Experimental results

formula & method & monoclinic angle β [°] \\
\hline
Li3BN2 (β) & experiment & 112.96 \\
Sr2(VO)(PO4)2 & experiment & 115.41 \\
ThSiO4 (huttonite) & experiment & 104 \\
Sr9In(PO4)7 (monoclinic, low-temperature modification, 300 K) & experiment & 114.73 \\
Na1.44Co(Fe(CN)6)0.76 (monoclinic, contains 7 wt% water) & experiment & 91.27 \\
ScPO4(H2O)2 (kolbeckite) & experiment & 90.75 \\
Pb2(UO2)5O6(OH)2(H2O)4 (sayrite) & experiment & 116.81 \\
Ca3SiO5 (monoclinic) & experiment & 94.12 \\
Na1.5FePO4F (monoclinic) & experiment & 91.22 \\
BaInF5 (SrFeF5 type) & experiment & 95.6 \\
CuO (tenorite) & experiment & 99.47 \\
Pb2(UO2)3O2(AsO4)2(H2O)5 (hügelite) & experiment & 96.492 \\